Values from experiment

- DyCo12B6 (R-3m): magnetic order (experimental) ferrimagnetic
- Mn2As (P4/nmm, tetragonal): magnetic order (experimental) antiferromagnetic
- Ru2MnSn: magnetic order (experimental) antiferromagnetic
- Sc0.756In0.244: magnetic order (experimental) ferromagnetic
- Tb6Gd10Fe80Co4 (film): magnetic order (experimental) ferrimagnetic
- GdCuSn (P63/mmc, CaIn2 type): magnetic order (experimental) antiferromagnetic
- CaFeO3: magnetic order (experimental) antiferromagnetic
- MnS2 (Pa-3, pyrite, third type (AF3) ordering): magnetic order (experimental) antiferromagnetic
- CoSO4 (α, orthorhombic, 4-sublattice): magnetic order (experimental) antiferromagnetic
- PbMn0.67W0.33O3 (monoclinic perovskite): magnetic order (experimental) antiferromagnetic
- KCrF3 (distorted perovskite, ferromagnetic (001) sheets coupled antiferromagnetically, 4.2 K): magnetic order (experimental) antiferromagnetic
- Ca2MnO4 (I41/acd, layered perovskite): magnetic order (experimental) antiferromagnetic
- PrCu3Mn4O12 (Im-3, A-site-ordered perovskite): magnetic order (experimental) ferrimagnetic
- EuMnO3 (A-type with weak ferromagnetic canting): magnetic order (experimental) antiferromagnetic
- HoAu2Si2: magnetic order (experimental) ferromagnetic
- NpRh2Sn (Pnma, polycrystal, Fe3C type, 8% Np/Rh antisite disorder, as-cast): magnetic order (experimental) antiferromagnetic